Values from experiment

In the laboratory, GaN (acceptor, lower Mg doping, one of two Mg-related levels, for Mg) shows a defect level above the valence band of 160 meV.
According to lab measurements, Si (acceptor, thermal ionisation energy, for In) has a defect level above the valence band of 153 meV.
According to lab measurements, CdS (acceptor, for P) has a defect level above the valence band of 600 meV.
In the laboratory, C (Fd-3m, film, diamond, acceptor, thermal activation of conductivity, for B) shows a defect level above the valence band of 370 meV.
In the laboratory, GaN (acceptor, optical ionization energy, for Mg) shows a defect level above the valence band of 221 meV.
In the laboratory, GaAs (cubic, acceptor, for C, 298 K) shows a defect level above the valence band of 26 meV.
In the laboratory, Ge (acceptor, p-type, approximate, for Mn) shows a defect level above the valence band of 160 meV.
In the laboratory, InSb (acceptor, for Fe, 10 to 200 K) shows a defect level above the valence band of 13 meV.
According to lab measurements, GaN (acceptor, for Hg, 78 K) has a defect level above the valence band of 410 meV.
In the laboratory, AlN (acceptor, for Mg) shows a defect level above the valence band of 630 meV.
According to lab measurements, CdTe (hole trap, Cl-compensated semi-insulating, for Cd vacancy-Cl on Te site complex) has a defect level above the valence band of 140 meV.
According to lab measurements, GaN (film, optical ionization energy, approximate, for Mg-related defect complex) has a defect level above the valence band of 550 meV.
According to lab measurements, GaAs (acceptor, Be-implanted, for Be) has a defect level above the valence band of 28 meV.
According to lab measurements, GaN (acceptor, thermal activation energy, Mg-doped without oxygen codoping, for Mg) has a defect level above the valence band of 170 meV.
According to lab measurements, CdS (acceptor, for Ag) has a defect level above the valence band of 260 meV.
In the laboratory, Cu2ZnSnS4 (acceptor, (-/0), assignment by comparison with theory, for Cu vacancy) shows a defect level above the valence band of 45 meV.
In the laboratory, Si (p-type, oxygen-rich, heated at 430 C for about 2 h, for thermal oxygen donor) shows a defect level above the valence band of 350 meV.
According to lab measurements, ZnO (film, acceptor, activation energy at N 2e20 cm-3, for N) has a defect level above the valence band of 100 meV.
In the laboratory, SiC (4H, shallow acceptor, for Ga) shows a defect level above the valence band of 290 meV.
In the laboratory, Ge (acceptor, for B) shows a defect level above the valence band of 10 meV.
According to lab measurements, Ge (neutral double acceptor, for Be) has a defect level above the valence band of 25 meV.
According to lab measurements, GaN (acceptor, typical value for p-type, for Mg) has a defect level above the valence band of 160 meV.
In the laboratory, InP (acceptor, for Zn, 4.2 K) shows a defect level above the valence band of 48 meV.
In the laboratory, Si (acceptor, Al-doped Si, Poole-Frenkel corrected, assuming capture cross section varies as T^-2, for Cd-related centre Cd(Al1)) shows a defect level above the valence band of 215 meV.
In the laboratory, GaN (P63mc, film, wurtzite, acceptor, approximate, for Zn) shows a defect level above the valence band of 350 meV.
In the laboratory, Al0.2Ga0.8As (film, hole trap, apparent thermal activation energy, LPE layer, for Fe) shows a defect level above the valence band of 610 meV.
In the laboratory, ZnSe (film, acceptor, Se site, approximate value, for N) shows a defect level above the valence band of 100 meV.
In the laboratory, GaAs (double acceptor, first level, B on As site, for B) shows a defect level above the valence band of 78 meV.
According to lab measurements, GaN (film, acceptor, thermal activation energy, for Be) has a defect level above the valence band of 120 meV.
In the laboratory, Si (acceptor, ground state, for Ga) shows a defect level above the valence band of 71 meV.
According to lab measurements, CdTe (acceptor, Te site, hole concentration 2.75e17 cm-3, for N) has a defect level above the valence band of 57 meV.
In the laboratory, GaP (deep acceptor, Cu3+ (d8), for Cu) shows a defect level above the valence band of 540 meV.